## FeOCl (for Fe, 300 K)
Lab-measured results
quadrupole splitting: 0.916 mm/s

## CsSnCl3 (monoclinic, for Sn)
Lab-measured results
quadrupole splitting: 0.9 mm/s